Laboratory data

According to lab measurements, ZrB2 (ceramic, 298 to 373 K) has a linear thermal expansion coefficient of 5.4 10⁻⁶/K. In the laboratory, W (filament) shows a linear thermal expansion coefficient of 4.5 10⁻⁶/K. According to lab measurements, Y2W3O12 (approximate, from ball-milled powder, 423 to 923 K) has a linear thermal expansion coefficient of -7.1 10⁻⁶/K. In the laboratory, V2GeC (211 MAX phase, along a) shows a linear thermal expansion coefficient of 6.9 10⁻⁶/K. According to lab measurements, CsMg2Al5Si4O18 (cordierite, mean over directions, crystallized from glass, 295 to 1073 K) has a linear thermal expansion coefficient of 2.2 10⁻⁶/K. In the laboratory, In (in the basal plane, 20 K) shows a linear thermal expansion coefficient of 2.36 10⁻⁶/K. In the laboratory, BeO (ceramic, 99.5% pure, 298 to 1473 K) shows a linear thermal expansion coefficient of 9.4 10⁻⁶/K. In the laboratory, CdS (along c, 323 to 773 K) shows a linear thermal expansion coefficient of 3.5 10⁻⁶/K. According to lab measurements, Mn (β, 1200 K) has a linear thermal expansion coefficient of 48.2 10⁻⁶/K. According to lab measurements, Mn3Zn0.5Sn0.5N (ceramic, antiperovskite, within 60 K wide negative expansion range) has a linear thermal expansion coefficient of -19.05 10⁻⁶/K. In the laboratory, Si3N4 (hexagonal) shows a linear thermal expansion coefficient of 4.03 10⁻⁶/K. In the laboratory, ZrSiO4 (zircon, 298 to 623 K) shows a linear thermal expansion coefficient of 4.5 10⁻⁶/K.